{"formula": "SnO2 (P42/mnm, cassiterite, direct, 300 K)", "source": "lab-measured", "band gap [eV]": 3.6}
{"formula": "MgO (direct, optical)", "source": "lab-measured", "band gap [eV]": 7.7}
{"formula": "MoTe2 (approximate)", "source": "lab-measured", "band gap [eV]": 1.0}
{"formula": "K3Ga3Ge7Se20 (monoclinic)", "source": "lab-measured", "band gap [eV]": 2.23}
{"formula": "HgTe (300 K)", "source": "lab-measured", "band gap [eV]": 0.0}
{"formula": "In2Se3 (lightly doped, 300 K)", "source": "lab-measured", "band gap [eV]": 1.3}
{"formula": "Pb0.98Mn0.02S (Fm-3m, NaCl type)", "source": "lab-measured", "band gap [eV]": 0.38}
{"formula": "Ba7Sn5S15 (hexagonal, approximate)", "source": "lab-measured", "band gap [eV]": 2.29}
{"formula": "GaAs (direct E0 gap, Varshni fit extrapolated to 0 K, 0 K)", "source": "lab-measured", "band gap [eV]": 1.52}
{"formula": "Cd0.07Zn0.93O (film, epitaxial, pulsed laser deposited)", "source": "lab-measured", "band gap [eV]": 2.99}
{"formula": "CdSe (bulk, UV-Vis absorption)", "source": "lab-measured", "band gap [eV]": 1.74}
{"formula": "La5Ti2CuS5O7", "source": "lab-measured", "band gap [eV]": 1.9}
{"formula": "Ag4SnGe2S7 (monoclinic)", "source": "lab-measured", "band gap [eV]": 2.4}
{"formula": "Ga0.64In0.36P (film, indirect, luminescence, 88 K)", "source": "lab-measured", "band gap [eV]": 2.27}
{"formula": "PbTe (direct, at L, optical absorption, 298 K)", "source": "lab-measured", "band gap [eV]": 0.29}
{"formula": "ZnSe", "source": "lab-measured", "band gap [eV]": 2.82}
{"formula": "SrNbO2N (perovskite)", "source": "lab-measured", "band gap [eV]": 1.9}
{"formula": "ZnO", "source": "lab-measured", "band gap [eV]": 3.17}
{"formula": "NaSbO3 (R-3, ilmenite)", "source": "lab-measured", "band gap [eV]": 3.6}
{"formula": "ZnO (undoped)", "source": "lab-measured", "band gap [eV]": 3.4}
{"formula": "Al2O3 (film, plasma-anodized, annealed, internal photoemission)", "source": "lab-measured", "band gap [eV]": 5.1}
{"formula": "WO3 (film, crystalline film, photocurrent measurements)", "source": "lab-measured", "band gap [eV]": 2.5}
{"formula": "AlN (approximate value)", "source": "lab-measured", "band gap [eV]": 6.0}
{"formula": "C (diamond, indirect, approximate)", "source": "lab-measured", "band gap [eV]": 5.45}